Experimental results

Experiments find that Cu (approximate, commercial purity) has a melting point of 1355 K.
Experiment gives CuGaS2 a melting point of 1550 K.